Experiment gives LiF (Fm-3m, NaCl type) a melting point of 847 °C.

Experiment gives In2O3 (approximate) a melting point of 2000 °C.

Experiment gives Na2B4O7(H2O)10 a melting point of 68 °C.

Experiments find that Tc (P63/mmc, hcp) has a melting point of 2230 °C.

Experiments find that Fe2B (I4/mcm, CuAl2 type (C16), incongruent, peritectic) has a melting point of 1407 °C.

Experiments find that NH4Cr(SO4)2(H2O)12 (Pa-3, incongruent, melts in its own crystal water) has a melting point of 94 °C.

Experiments find that RbClO3 has a melting point of 324 °C.

Experiments find that Cd(NO3)2(H2O)4 (congruent, hydrate in water system) has a melting point of 59.5 °C.

Experiments find that NaPO3 has a melting point of 615 °C.

Experiments find that SrGa2S4 (orthorhombic) has a melting point of 1200 °C.

Experiments find that RbF (Fm-3m, NaCl structure) has a melting point of 795 °C.

Experiments find that Cr(NO3)3(H2O)9 has a melting point of 65 °C.

Experiment gives Na2Cr2O7 a melting point of 356 °C.

Experiment gives AgCl a melting point of 468 °C.

Experiments find that Pb (triple point temperature) has a melting point of 327 °C.

Experiment gives Bi2O3 (cubic) a melting point of 825 °C.

Experiments find that Rh (fcc) has a melting point of 1966 °C.

Experiment gives Pb6Bi2Se9 (α, heyrovskyite type, incongruent) a melting point of 994 °C.

Experiments find that Ba has a melting point of 730 °C.

Experiments find that K2Ge4O9 has a melting point of 1033 °C.

Experiments find that N2H4(HCl)2 (Pa-3) has a melting point of 198 °C.

Experiments find that Sn2Sb6Se11 (congruent) has a melting point of 561 °C.

Experiment gives K2HfF6 (incongruent) a melting point of 593 °C.

Experiments find that PbS (Fm-3m, rock salt) has a melting point of 1111 °C.